Measured properties

formula & method & formation enthalpy [kJ/mol] \\
\hline
DyCl3(H2O)6 (298.15 K) & experiment & -2870 \\
CeO2 (cerianite, 298.15 K) & experiment & -1088.7 \\
Mg(OH)2 (298 K) & experiment & -925 \\
PdO (tetragonal, 298 K) & experiment & -115.5 \\
LiF (298 K) & experiment & -594.1 \\
ScBr3 (298 K) & experiment & -743.1 \\
Ca2SiO4 (β, 298 K) & experiment & -2308.5 \\
AgCl (Fm-3m, cerargyrite, 298 K) & experiment & -127.07 \\
Ca(H2PO4)2 (298 K) & experiment & -3121.3 \\
CaC2 (I4/mmm, C11, 298 K) & experiment & -59.8 \\
SiI4 (298 K) & experiment & -189.5 \\
Na2O2 (298 K) & experiment & -504.6 \\
InCl3(NH3)5 & experiment & -1130 \\
HgS (metacinnabar, 298 K) & experiment & -46.74 \\
ZnS (P63mc, wurtzite, 298.15 K) & experiment & -203.8 \\
Mg2Sn & experiment & -80.6 \\